Laboratory data

Pt (293 to 623 K) by measurement -> linear thermal expansion coefficient 9.25 10⁻⁶/K
YB4 (293 to 1273 K) by measurement -> linear thermal expansion coefficient 7.68 10⁻⁶/K